Experiments find that Hg2(NO3)2(H2O)2 has a density of 4.78 g/cm³. Experiments find that PbCO3 (cerussite) has a density of 6.55 g/cm³. Experiment gives Ag0.930Pt0.070 (polycrystal, annealed) a density of 11.2 g/cm³. Experiments find that P4N4Cl8 (293 K) has a density of 2.18 g/cm³. Experiment gives Ti a density of 4.4869 g/cm³. Experiment gives Mn3Al2(SiO4)3 (spessartite) a density of 4.18 g/cm³. Experiments find that Mg2B2O5(H2O) (ascharite) has a density of 2.7 g/cm³. Experiments find that GaDy3S6 (Cmc21, orthorhombic) has a density of 5.58 g/cm³. Experiment gives KFe(SO4)2(H2O)4 (P21/c, goldichite) a density of 2.43 g/cm³. Experiments find that (NH4)2SO4 (printed as specific gravity) has a density of 1.77 g/cm³. Experiments find that Cu12Sb4S13 (tetrahedrite, specific gravity of natural mineral) has a density of 4.7 g/cm³. Experiments find that Ba(OH)2 (rhombic, 293 K) has a density of 4.5 g/cm³.